Reported measurements

Task: give the experimental result for Eu3(PO4)2 (rhombohedral).
Answer: Curie-Weiss temperature 5 K

Task: give the experimental result for HoRh (Pm-3m).
Answer: Curie-Weiss temperature -3 K

Q: What Curie-Weiss temperature has been measured for CeTe (Fm-3m, NaCl type)?
A: -4 K.

Q: What Curie-Weiss temperature has been measured for CoCl2 (R-3m)?
A: 20 K.

Task: give the experimental result for GdFe6Ge6.
Answer: Curie-Weiss temperature 5 K

Q: What Curie-Weiss temperature has been measured for Mn5N2?
A: -1070 K.

Task: give the experimental result for MnMoO4 (Curie-Weiss fit above 30 K).
Answer: Curie-Weiss temperature -31 K

Task: give the experimental result for NiF2 (P42/mnm, rutile).
Answer: Curie-Weiss temperature -115.6 K

Task: give the experimental result for Ho0.2Gd0.8Al2.
Answer: Curie-Weiss temperature 142 K

Q: What Curie-Weiss temperature has been measured for Cr7S8 (fitted over 600-1200 K)?
A: -1244 K.

Q: What Curie-Weiss temperature has been measured for Tb0.2Y0.8Ni2B2C (along c)?
A: -54.66 K.

Task: give the experimental result for CoRh2O4 (spinel).
Answer: Curie-Weiss temperature -31 K

Q: What Curie-Weiss temperature has been measured for Yb2Ti2O7 (Fd-3m, pyrochlore)?
A: 0.71 K.

Q: What Curie-Weiss temperature has been measured for CeAs (Fm-3m, NaCl type)?
A: -5 K.

Q: What Curie-Weiss temperature has been measured for HoNi2B2C (in the basal plane)?
A: 8.5 K.

Task: give the experimental result for Mg0.3Mn0.7WO4.
Answer: Curie-Weiss temperature -51.6 K

Task: give the experimental result for Rb2FeF5 (Curie-Weiss fit above 220 K).
Answer: Curie-Weiss temperature -125 K

Task: give the experimental result for CeCo4P9Ge3 (Im-3, filled skutterudite).
Answer: Curie-Weiss temperature -5.05 K

Task: give the experimental result for TbRhSi3.
Answer: Curie-Weiss temperature -18 K

Task: give the experimental result for SrEr2O4 (Pnma, CaFe2O4 type).
Answer: Curie-Weiss temperature -13.5 K

Q: What Curie-Weiss temperature has been measured for CaFe4Sb12 (Im-3, filled skutterudite)?
A: 54 K.

Q: What Curie-Weiss temperature has been measured for Ho0.15Ca0.85MnO3 (polycrystal)?
A: 83 K.

Q: What Curie-Weiss temperature has been measured for PrB6?
A: -41 K.

Task: give the experimental result for Cu2FeBO5.
Answer: Curie-Weiss temperature -635 K